Pb (from heat capacity at moderate temperatures, calorimetric) by measurement -> Debye temperature 86 K
Cd (fit to specific heat near half the Debye temperature, calorimetric) by measurement -> Debye temperature 160 K
Ba8Ag6Ge40 (type-I clathrate, diffraction) by measurement -> Debye temperature 231 K
Nb by measurement -> Debye temperature 254 K
AgInSe2 by measurement -> Debye temperature 138 K
YNi2B2C (from 8 T normal-state data at 3.5-20 K, calorimetric) by measurement -> Debye temperature 533 K
CsC8 (from in-plane resistivity, approximate Bloch-Gruneisen behaviour, in the basal plane, resistivity) by measurement -> Debye temperature 296 K
Al70Pd21Mn9 (icosahedral quasicrystal, Mackay-type, calorimetric) by measurement -> Debye temperature 467 K
Ni3Al (from measured elastic moduli, elastic) by measurement -> Debye temperature 462 K
Sb (rhombohedral, low-temperature limit (0 K), calorimetric) by measurement -> Debye temperature 210 K
Al (from specific heat between half and 1.5 times theta, calorimetric) by measurement -> Debye temperature 410 K
Hg (rhombohedral, mean characteristic temperature) by measurement -> Debye temperature 69 K